Measured properties

Researchers measured Hg0.67Cd0.33Te (direct, from turning point where absorption edge ends, optical absorption, 8 K) and found that its band gap is 0.3 eV. When Bi2Te3 (0 K) is measured, the band gap is 0.15 eV. When CoSbS (undoped, from high-temperature resistivity, Arrhenius fit of resistivity) is measured, the band gap is 0.69 eV. When InP (2e+19 carriers per cm³, p-type, heavily doped) is measured, the band gap is 1.35 eV. Researchers measured NiS2 and found that its band gap is 0.27 eV. Researchers measured GaAs (F-43m, zincblende, direct, optical absorption edge fit, 300 K) and found that its band gap is 1.43 eV. Researchers measured HgI2 (red, 300 K) and found that its band gap is 2.14 eV. Researchers measured TiO2 (TiO2(B), n-type) and found that its band gap is 3.0 eV. When Se (indirect) is measured, the band gap is 1.86 eV. When SiC (P63mc, 4H, exciton energy gap, exciton binding energy not added, optical absorption, 0 K) is measured, the band gap is 3.26 eV. Researchers measured SnTe and found that its band gap is 0.16 eV. Researchers measured ZnS and found that its band gap is 3.64 eV. When Be0.68Zn0.32O (P63mc, film, wurtzite) is measured, the band gap is 5.45 eV. When Se (direct) is measured, the band gap is 1.8 eV. Researchers measured TiO2 (P42/mnm, rutile, bulk) and found that its band gap is 3.03 eV. When GaP (indirect, 0 K) is measured, the band gap is 2.33 eV. Researchers measured K2Cu2Sn2Se6 and found that its band gap is 1.04 eV. Researchers measured AgCl (Fm-3m, rock-salt, indirect) and found that its band gap is 3.3 eV. When NaAl11O17 (β-alumina) is measured, the band gap is 6.0 eV. Researchers measured GaP (F-43m, zincblende, indirect, 300 K) and found that its band gap is 2.27 eV. When ZnS is measured, the band gap is 3.82 eV. When Si (amorphous, hydrogenated (a-Si:H), 298 K) is measured, the band gap is 1.65 eV. Researchers measured Ga0.52In0.48P (film, direct, disordered alloy, lattice matched to GaAs, photoluminescence peak, 77 K) and found that its band gap is 1.98 eV. When AlSb (indirect, conduction minimum at X) is measured, the band gap is 1.6 eV.